- CdS (polycrystal, hexagonal, 293 K): shear modulus (lab-measured) 15 GPa
- Au (293 K): shear modulus (lab-measured) 26.9 GPa
- CaF2 (polycrystal, Hill average computed from single-crystal elastic constants, 693 K): shear modulus (lab-measured) 37.8 GPa
- NaCl (from single-crystal constants, sqrt(c44(c11-c12)/2), 300 K): shear modulus (lab-measured) 15 GPa
- Ti3SiC2 (312 MAX phase): shear modulus (lab-measured) 139 GPa
- Al2O3 (R-3c, sapphire (corundum), isotropic average, 298 K): shear modulus (lab-measured) 162.5 GPa
- Fe (Armco iron): shear modulus (lab-measured) 82.4 GPa
- LiF (polycrystal, cubic, polycrystal average from single-crystal data, 293 K): shear modulus (lab-measured) 48 GPa
- CaO (lime, Voigt-Reuss-Hill average, 298 K): shear modulus (lab-measured) 81.2 GPa
- LiCl (Fm-3m, rock salt, Hill average of single-crystal constants, 295 K): shear modulus (lab-measured) 19.23 GPa
- BeO (polycrystal, 293 K): shear modulus (lab-measured) 165 GPa
- Ca (Fm-3m, fcc): shear modulus (lab-measured) 7.5 GPa